Reported measurements

Pd0.23Co0.77 (film, electrodeposited from pyrophosphate bath) by measurement -> microindentation hardness 540 kgf/mm²
TiSi2 by measurement -> microindentation hardness 890 kgf/mm²
C (amorphous, film, a-C, sputtered at 10 W) by measurement -> microindentation hardness 2340 kgf/mm²
Mo3Si (100 g load) by measurement -> microindentation hardness 1310 kgf/mm²
NbAl3 by measurement -> microindentation hardness 845 kgf/mm²
MoC (η, hexagonal) by measurement -> microindentation hardness 2200 kgf/mm²
Al2O3 (ceramic, corundum, 50 gf load, sintered, density 3.8-3.9 g/cm3) by measurement -> microindentation hardness 2800 kgf/mm²
CeC2 (load 400 g) by measurement -> microindentation hardness 219 kgf/mm²